Values from experiment

TiO2 (P42/mnm, at 470 nm, rutile) by measurement -> reflectance 22 %
Au (at 10000 nm, 298 K) by measurement -> reflectance 99 %
NaAlSi3O8 (at 10000 nm, albite, smooth surface) by measurement -> reflectance 40 %
CdSe (cadmoselite (β), mean, green light, in air, natural mineral) by measurement -> reflectance 20 %
Lu (at 300 nm, smooth surface, 298 K) by measurement -> reflectance 30 %
CuPtBiS3 (P212121, at 470 nm, lisiguangite, R1, in air; natural, about 14% Pd on Pt site) by measurement -> reflectance 39 %
Co3S4 (at 589 nm, linnaeite) by measurement -> reflectance 50 %
FeAsS (at 546 nm, arsenopyrite, along a) by measurement -> reflectance 52 %
NiTeSe (at 470 nm, kitkaite, in the basal plane) by measurement -> reflectance 55 %
RhNiAs (P4/nmm, at 546 nm, zaccariniite, Cu2Sb type, R1, synthetic) by measurement -> reflectance 53 %
SnS (Pnma, at 640 nm, herzenbergite, R2, higher of two polarisations) by measurement -> reflectance 45 %
Pt (at 650 nm, polished massive metal) by measurement -> reflectance 66 %
Pb2.22Cu0.19Sb1.17Bi0.62S5 (Pnma, at 400 nm, jaskolskiite, R2, higher of two polarisations) by measurement -> reflectance 45 %
Bi (at 589 nm, native bismuth) by measurement -> reflectance 69 %
Pd2Sb (Cmc21, at 470 nm, naldrettite, R1, in air) by measurement -> reflectance 49 %
Cu (film, at 1500 nm) by measurement -> reflectance 98 %
W (at 1510 nm) by measurement -> reflectance 71 %
Pb2As2S5 (P21/m, at 640 nm, dufrenoysite, R2, higher of two polarisations) by measurement -> reflectance 35 %
As (arsenic, in air, visible light, rounded) by measurement -> reflectance 45 %
PtS (at 400 nm, cooperite, Re' (extraordinary, oblique section); natural, 1.5 wt% Pd, 0.8 wt% Ni) by measurement -> reflectance 47 %
Ni3Bi2S2 (at 470 nm, parkerite, in air, polished section, maximum (Rg) vibration direction) by measurement -> reflectance 46 %
KAlSi3O8 (at 10000 nm, smooth surface) by measurement -> reflectance 30 %
S (polished section, yellow light) by measurement -> reflectance 12 %
InSb (at 619.9 nm) by measurement -> reflectance 44 %
Fe (at 500 nm) by measurement -> reflectance 55 %
Zn (at 1000 nm) by measurement -> reflectance 53 %
Se (at 400 nm) by measurement -> reflectance 31 %
Cu3AsS4 (at 464 nm, enargite, natural mineral, As partly replaced by Sb, least principal value) by measurement -> reflectance 27 %
Ni3S4 (Fd-3m, at 640 nm, natural mineral, polished section) by measurement -> reflectance 50 %
Pb4Bi6S13 (at 700 nm, cannizzarite, R1, lower of two polarisations, natural mineral) by measurement -> reflectance 47 %
Au (at 600 nm, 1273 K) by measurement -> reflectance 75 %
Cu (film, at 600 nm, fresh vacuum-deposited surface) by measurement -> reflectance 93 %